Task: give the experimental result for Si3N4 (at 590 nm).
Answer: refractive index 2.05

Q: What refractive index has been measured for LiH2PO3 (at 579 nm, middle principal value)?
A: 1.541.

Q: What refractive index has been measured for Zn4O(BO2)6 (at 589 nm)?
A: 1.7464.

Task: give the experimental result for Na2Ca2Al6Si9O30(H2O)8 (C2, at 589 nm, mesolite, approximate, middle principal value).
Answer: refractive index 1.505

Task: give the experimental result for Al2Si2O5(OH)4 (powder, at 589 nm, kaolin, single value for birefringent pigment powder).
Answer: refractive index 1.56

Q: What refractive index has been measured for ZnCO3 (R-3c, at 589 nm, smithsonite, least principal value)?
A: 1.63.

Task: give the experimental result for (CaO)4(Al2O3)(H2O)11 (at 589 nm, in the basal plane).
Answer: refractive index 1.539

Task: give the experimental result for SiO2 (α-cristobalite).
Answer: refractive index 1.486

Q: What refractive index has been measured for K5Ce(SO4)4 (at 591 nm, greatest principal value)?
A: 1.584.

Task: give the experimental result for YPO4 (at 589 nm, xenotime, along c).
Answer: refractive index 1.81

Q: What refractive index has been measured for Pt (at 443 nm)?
A: 1.83.

Task: give the experimental result for SiO2 (amorphous, film, at 633 nm, ion-assisted sputtering, 1200 V, 250 mA oxygen assist).
Answer: refractive index 1.452

Q: What refractive index has been measured for InSb (F-43m, at 7000 nm, zincblende, near band-gap wavelength)?
A: 4.2.

Q: What refractive index has been measured for KAlSi2O6 (at 589 nm, leucite, low-temperature tetragonal β, in the basal plane)?
A: 1.508.

Task: give the experimental result for LiNbO3 (at 404.7 nm, 5 mol% MgO-doped, congruent melt, Li/Nb = 0.946, in the basal plane).
Answer: refractive index 2.4247

Task: give the experimental result for Ca16Si24O60(OH)8(H2O)14 (P-1, at 589 nm, gyrolite, natural mineral, least principal value).
Answer: refractive index 1.535

Task: give the experimental result for Ca3Si6O15(H2O)7 (P1, at 589 nm, nekoite, middle principal value).
Answer: refractive index 1.535

Task: give the experimental result for KAlSi3O8 (at 589 nm, sanidine, middle principal value).
Answer: refractive index 1.527

Task: give the experimental result for Zr (polycrystal, at 729 nm).
Answer: refractive index 2.68

Task: give the experimental result for CaCO3 (Pnma, at 656 nm, aragonite, greatest principal value).
Answer: refractive index 1.6815

Task: give the experimental result for ZrSiO4 (at 589 nm, zircon, natural hyacinth, Ceylon, along c).
Answer: refractive index 1.9682

Task: give the experimental result for AlSb (at 589 nm).
Answer: refractive index 4.03

Q: What refractive index has been measured for LiNa5Mo9O30 (at 636.5 nm, middle principal value)?
A: 2.0123.

Q: What refractive index has been measured for K2(UO2)2(VO4)2(H2O)3 (P21/c, at 589 nm, carnotite, greatest principal value)?
A: 1.95.

Q: What refractive index has been measured for Cu (at 1240 nm)?
A: 0.44.

Q: What refractive index has been measured for HIO3 (at 1200 nm, α, axes in IRE convention, b = 7.7333 A, along b, 298 K)?
A: 1.923.

Task: give the experimental result for Ca5(PO4)3Cl (P21/c, at 589 nm, chlorapatite, monoclinic, middle principal value).
Answer: refractive index 1.667

Q: What refractive index has been measured for Na4Al3Si9O24Cl (at 589 nm, marialite, least principal value)?
A: 1.541.

Task: give the experimental result for KAl3Si3O10(OH)2 (at 589 nm, muscovite, single rounded value).
Answer: refractive index 1.6

Task: give the experimental result for KGd(WO4)2 (C2/c, at 1067 nm, monoclinic, middle principal value).
Answer: refractive index 1.986

Task: give the experimental result for SrAl3(PO4)2(OH)5(H2O) (at 589 nm, goyazite, natural mineral with minor Ba, in the basal plane).
Answer: refractive index 1.62

Q: What refractive index has been measured for Al2.25Si0.75O4.875 (Pbam, at 589 nm, mullite (3:2), middle principal value)?
A: 1.644.